Researchers measured ZnAl2O4 (Fd-3m, spinel, congruent) and found that its melting point is 1925 °C.
When Cs3CeF6 is measured, the melting point is 938 °C.
Researchers measured GdB66 (cubic) and found that its melting point is 2150 °C.
Researchers measured LaB6 (simple cubic, CsCl-type) and found that its melting point is 2715 °C.
When KNO2 is measured, the melting point is 436 °C.
When KNbCl6 (table footnote: melts with decomposition) is measured, the melting point is 396 °C.
Researchers measured Mg (P63/mmc, hcp) and found that its melting point is 652 °C.
Researchers measured Cd0.955Zn0.045Te and found that its melting point is 1098 °C.
Researchers measured CoSb and found that its melting point is 1202 °C.
When HgCl (above the 1 atm sublimation temperature) is measured, the melting point is 543 °C.
When P2Se3 is measured, the melting point is 245 °C.
When Ir (Fm-3m, fcc) is measured, the melting point is 2443 °C.
Researchers measured Cu and found that its melting point is 1083 °C.
Researchers measured Pd2Al3 (incongruent) and found that its melting point is 940 °C.
When PrFe2 (incongruent) is measured, the melting point is 670 °C.
When MnF2 is measured, the melting point is 930 °C.